## YBa2Cu3O6.84 (orthorhombic)
Measured results
unit cell: a = 3.815 Å, b = 3.885 Å, c = 11.669 Å

## As (ε, black P type, high-temperature phase, above 448 C)
Measured results
unit cell: a = 3.62 Å, b = 10.85 Å, c = 4.48 Å

## BaSnO3 (cubic perovskite)
Measured results
unit cell: a = 4.117 Å

## NaFe3(SO4)2(OH)6 (natrojarosite, synthetic)
Measured results
unit cell: c = 16.703 Å

## Li3Bi (BiF3 type (D03))
Measured results
unit cell: a = 6.721 Å

## HgGa2Se4 (tetragonal)
Measured results
unit cell: c = 10.76 Å

## Nb3Br8 (powder)
Measured results
unit cell: c = 12.93 Å

## Cd2GeSe4 (hexagonal-rhombohedral)
Measured results
unit cell: c = 36.2 Å